Values from experiment

composition & method & activation energy of diffusion [kJ/mol] \\
\hline
Fe2O3 (R-3c, hematite, 4He, natural, radius 60 um, for He) & experiment & 131 \\
Pb (polycrystal, for Co, 383 to 573 K) & experiment & 46 \\
La0.9Sr0.1FeO3 (chemical diffusion, oxygen-deficient (3-x), for O) & experiment & 82 \\
Ni (for Al) & experiment & 259 \\
Tl (P63/mmc, α, for Tl, along c, 420 to 500 K) & experiment & 96 \\
NaCl (intrinsic, for Na) & experiment & 174 \\
Co0.95Mn0.05 (interdiffusion, ferromagnetic, 1133 K to Tc, for Co-Mn) & experiment & 296 \\
Co93Cr7 (polycrystal, for Co, 1373 to 1623 K) & experiment & 332 \\
Fe (for Cu, 1073 to 1323 K) & experiment & 239 \\
Ti (bcc, for Ti) & experiment & 251 \\
Fe (Fm-3m, γ, average of literature values, for C) & experiment & 134 \\
Li (bcc, first term of two-exponential fit, for Li) & experiment & 53 \\
Cr0.1Ni0.9 (polycrystal, for Ni, 1313 to 1548 K) & experiment & 293 \\
MgO (polycrystal, extrinsic region, undoped, sintered at 1250 C, for O, 1316 to 1409 K) & experiment & 282 \\
NdPO4 (monazite, 3He, synthetic, for He) & experiment & 224 \\
Al (for Ni) & experiment & 146 \\
Fe (Im-3m, α, for N) & experiment & 77 \\
Ti (polycrystal, β, first term (Q1) of two-exponential fit, for Ni, 1203 to 1923 K) & experiment & 220 \\
Ag (for Ag, 913 to 1228 K) & experiment & 189 \\
Fe3Al (A2/B2, approximate composition, for Co) & experiment & 290 \\
Ni (for Ni) & experiment & 280 \\
Cu (dilute, for Pb) & experiment & 182 \\
FeO (wustite, nonstoichiometric, H2O/H2 pressure ratio 0.6, for O, 973 to 1423 K) & experiment & 287 \\
TiO2 (P42/mnm, rutile, for Pb) & experiment & 220 \\